Reported measurements

Pr2Fe17 (R-3m, Th2Zn17 type) was studied experimentally, and its Curie temperature equals 290 K.
As measured, NdIr2 is found to have a Curie temperature of 12 K.
Rb2CuF4 (I4/mmm, K2NiF4 type) was studied experimentally, and its Curie temperature equals 6.05 K.
PrKMnMoO6 (P222, powder, orthorhombic double perovskite, ferromagnetic behaviour at and below this temperature) was studied experimentally, and its Curie temperature equals 80 K.